Experimental results

formula, source, density [g/cm³]
IrO2, measured, 11.66
"Al2O3 (R-3c, corundum, gem sapphire, given as specific gravity)", measured, 4
"CdI2 (P-3m1, CdI2 type, X-ray density)", measured, 5.679
Ni (fcc), measured, 8.908
KBe2BO3F2 (R32), measured, 2.41
HfB2, measured, 11.21
"Ca5(PO4)3(OH) (ceramic, hydroxyapatite, bulk density, spark plasma sintered, 298 K)", measured, 3.15
"FeSi2 (tetragonal, 298 K)", measured, 4.74
"MnO (manganosite, 298 K)", measured, 5.346
"Sb (hexagonal, 293 K)", measured, 6.68
"VO (Fm-3m, rock-salt, stoichiometric VO1.00 with many lattice vacancies)", measured, 5.6
"Mg3(PO4)2(H2O)22 (monoclinic, 288 K)", measured, 1.64